Laboratory data

| formula | melting point [K], measured |
|---|---|
| Cu3SbSe4 | 734 |